In the laboratory, Ni0.958Mo0.042 shows a Curie temperature of 120 °C.